[measured] Ge (highest experimental value, Hall, 77 K): electron mobility = 40000 cm²/(V s)
[measured] CdTe (highest reported, paired charged defects, 20 K): electron mobility = 140000 cm²/(V s)
[measured] KTaO3 (n-type, slightly oxygen-deficient, 298 K): electron mobility = 30 cm²/(V s)
[measured] InAs0.23Sb0.77 (film, 3e+16 carriers per cm³, p-doped layer, n-type conduction at 300 K, on InSb buffer, Hall, 300 K): electron mobility = 36000 cm²/(V s)
[measured] HgTe (F-43m, zincblende): electron mobility = 26500 cm²/(V s)
[measured] In2O3 (film, H-doped, sputtered and post-annealed): electron mobility = 140 cm²/(V s)
[measured] ZnS (n-type): electron mobility = 120 cm²/(V s)
[measured] Ga2O3 (film, 7.4e+19 carriers per cm³, β, Si-doped, homoepitaxial PLD film on (010) substrate, Hall): electron mobility = 24.8 cm²/(V s)
[measured] SiC (4H, n-type, donor density 1e16 cm-3, in the basal plane): electron mobility = 800 cm²/(V s)
[measured] ZnO (film, 1.2e+19 carriers per cm³, undoped, polycrystalline spray-deposited film, Hall, 298 K): electron mobility = 7.88 cm²/(V s)
[measured] ZnO (P63mc, film, 7.8e+19 carriers per cm³, wurtzite, polycrystalline film doped with 3 at.% F, hydrogen annealed, Hall): electron mobility = 14 cm²/(V s)
[measured] GaAs (n-type, low field, approximate): electron mobility = 8000 cm²/(V s)
[measured] SnO2 (film, 1e+18 carriers per cm³, Sb-doped, approximate value, pulsed laser deposited, Hall): electron mobility = 5 cm²/(V s)
[measured] InSb (9e+16 carriers per cm³, n-type, 300 K): electron mobility = 80000 cm²/(V s)
[measured] CoSi (semimetal, two-carrier analysis, 4 K): electron mobility = 800 cm²/(V s)
[measured] MgO (1700 K): electron mobility = 25 cm²/(V s)
[measured] InP (film, 6.7e+17 carriers per cm³, n-type epitaxial layer, not intentionally doped, Hall, 77 K): electron mobility = 1770 cm²/(V s)
[measured] CdSe (300 K): electron mobility = 900 cm²/(V s)
[measured] PbO (P4/nmm, tetragonal, Hall): electron mobility = 100 cm²/(V s)
[measured] Se (amorphous, 300 K): electron mobility = 0.005 cm²/(V s)
[measured] InP (F-43m, film, sphalerite, undoped n-type epitaxial on GaAs:Cr, highest value, 296 K): electron mobility = 3100 cm²/(V s)
[measured] ZnO (film, approximate, crystalline film deposited at room temperature by PLD, Hall, 298 K): electron mobility = 19 cm²/(V s)
[measured] Ag2Te (α, high-temperature form, above 149.5 °C, Hall): electron mobility = 1600 cm²/(V s)
[measured] C (Fd-3m, diamond, natural diamond, high resistivity, approximate value, drift, 300 K): electron mobility = 2000 cm²/(V s)